In the laboratory, CsFeCl4 (Pnma, BaSO4 type) shows a density of 2.74 g/cm³.
According to lab measurements, ZrO2 (ceramic, tetragonal (Y-TZP), yttria-stabilised) has a density of 6.1 g/cm³.
According to lab measurements, BaTiO3 (perovskite type) has a density of 6.039 g/cm³.
According to lab measurements, K2Cr2O7 (triclinic) has a density of 2.67 g/cm³.
In the laboratory, K2Au2SnS4 (triclinic, X-ray density from lattice parameters) shows a density of 4.941 g/cm³.
According to lab measurements, ThCl4 (tetragonal, 298 K) has a density of 4.59 g/cm³.
According to lab measurements, PbF2 (α) has a density of 8.24 g/cm³.
In the laboratory, UO2SeO4(H2O)4 (C2/c) shows a density of 3.67 g/cm³.
In the laboratory, BaCO3 (Pnma, witherite) shows a density of 4.291 g/cm³.
According to lab measurements, Cd(NO3)2(H2O)4 (Fdd2) has a density of 2.46 g/cm³.
According to lab measurements, V3Si (Pm-3n, A15, fast-neutron irradiated) has a density of 5.67 g/cm³.
According to lab measurements, C (amorphous, film, diamond-like carbon, filtered arc, over 90% sp3) has a density of 3.35 g/cm³.
According to lab measurements, Ni (initial density of shock-wave sample) has a density of 8.86 g/cm³.
According to lab measurements, Se (β, monoclinic (A23)) has a density of 4.4 g/cm³.
According to lab measurements, Sn (initial density of shock samples) has a density of 7.287 g/cm³.
In the laboratory, Ag3AsS3 (R3c, hexagonal, calculated from crystal structure) shows a density of 5.69 g/cm³.
In the laboratory, ZrCl4 (P2/c, X-ray density) shows a density of 2.78 g/cm³.
According to lab measurements, Fe0.751Al0.249 (13.8 wt% Al) has a density of 6.65 g/cm³.
In the laboratory, ZnFe2O4 (spinel) shows a density of 5.33 g/cm³.
In the laboratory, Sn (FCC lattice) shows a density of 5.765 g/cm³.
According to lab measurements, AlTl(SO4)2(H2O)12 (293 K) has a density of 2.325 g/cm³.
In the laboratory, Tl2Cr2O7 (293 K) shows a density of 5.572 g/cm³.
According to lab measurements, Ca2FeB2(SiO5)2 (homilite, monoclinic, specific gravity of mineral) has a density of 3.36 g/cm³.
In the laboratory, Eu2Si2O7 (powder, type F (triclinic)) shows a density of 5.33 g/cm³.
In the laboratory, CaMn2(BeSiO4)3 (P21/c, trimerite) shows a density of 3.474 g/cm³.
In the laboratory, TmH3 (hexagonal) shows a density of 7.84 g/cm³.
In the laboratory, Ca4AlSi(SO4)F13(H2O)12 (Fd-3, chukhrovite, synthetic, measured density) shows a density of 2.2 g/cm³.
According to lab measurements, NiSi2 has a density of 4.93 g/cm³.
In the laboratory, Zn2AsO4(OH) (adamite, natural mineral, some Cu and Co; specific gravity) shows a density of 4.3 g/cm³.
According to lab measurements, BN (F-43m, cubic) has a density of 3.491 g/cm³.
According to lab measurements, NaI (Fm-3m, rock-salt) has a density of 3.66 g/cm³.
In the laboratory, RhP3 (Im-3, CoAs3 type) shows a density of 5.16 g/cm³.